AlN (ceramic) | lab-measured | linear thermal expansion coefficient 3.4 10⁻⁶/K
Pb (200 K) | lab-measured | linear thermal expansion coefficient 28 10⁻⁶/K
Zn (mean up to 100 C) | lab-measured | linear thermal expansion coefficient 26 10⁻⁶/K
MgF2 (sellaite, along c, 298 K) | lab-measured | linear thermal expansion coefficient 14 10⁻⁶/K
Sn (293 to 473 K) | lab-measured | linear thermal expansion coefficient 21 10⁻⁶/K
MgAl2O4 (spinel, 323 to 673 K) | lab-measured | linear thermal expansion coefficient 5.9 10⁻⁶/K
Na2RbC60 (powder, monoclinic polymer, along b, 200 to 270 K) | lab-measured | linear thermal expansion coefficient 18 10⁻⁶/K
NiSi (linear approximation over temperature, along c) | lab-measured | linear thermal expansion coefficient 34 10⁻⁶/K
ZrN (Fm-3m, NaCl type, 293 to 723 K) | lab-measured | linear thermal expansion coefficient 6.1 10⁻⁶/K
CaO (773 K) | lab-measured | linear thermal expansion coefficient 12 10⁻⁶/K
GeO2 (P42/mnm, rutile, along c, 923 K) | lab-measured | linear thermal expansion coefficient 5.6 10⁻⁶/K
Co (P63/mmc, hcp, 298 K) | lab-measured | linear thermal expansion coefficient 12 10⁻⁶/K
Ga (orthorhombic, along a) | lab-measured | linear thermal expansion coefficient 16 10⁻⁶/K
ZrSiO4 (zircon, mean value up to 1200 C) | lab-measured | linear thermal expansion coefficient 4.6 10⁻⁶/K
SiO2 (amorphous, fused silica, mean coefficient) | lab-measured | linear thermal expansion coefficient 0.55 10⁻⁶/K
Dy (along c, 293 K) | lab-measured | linear thermal expansion coefficient 15 10⁻⁶/K
BeO (average of several literature sources, 1873 K) | lab-measured | linear thermal expansion coefficient 13 10⁻⁶/K
Al2O3 (ceramic, 99% alumina, 3.85 g/cm3) | lab-measured | linear thermal expansion coefficient 7.4 10⁻⁶/K
GaN (P63mc, wurtzite, bulk, along a, 300 to 350 K) | lab-measured | linear thermal expansion coefficient 3.1 10⁻⁶/K
LiAlSi3O8 (polycrystal, 293 to 1073 K) | lab-measured | linear thermal expansion coefficient 0.45 10⁻⁶/K
BP (F-43m, zincblende) | lab-measured | linear thermal expansion coefficient 2.9 10⁻⁶/K
GaN (along c, 294 K) | lab-measured | linear thermal expansion coefficient 2.8 10⁻⁶/K
Cu (electrolytic tough pitch copper, 298 K) | lab-measured | linear thermal expansion coefficient 17 10⁻⁶/K
TiO2 (not direction-resolved, 300 K) | lab-measured | linear thermal expansion coefficient 7.6 10⁻⁶/K